Measured properties

YBa2Cu3O6.83 (ceramic, orthorhombic, 10-90% transition width 4.8 K) was studied experimentally, and its superconducting temperature equals 89 K. Ba1.33Nd0.67Sm1.33Ce0.67Cu3O9 was studied experimentally, and its superconducting temperature equals 40 K.